{"formula": "KI (Fm-3m, rocksalt, long-wavelength electronic)", "source": "measured", "electronic permittivity": 2.63}